{"formula": "Dy (ferromagnet to helix transition)", "source": "experimental", "Curie temperature [K]": 85}